Table 8. Forbidden gap of some solids
Material	$E_g$ (eV)
NiZr	0
Os2Zr	0
Zr5Re24	0
zirconium vanadate	2.05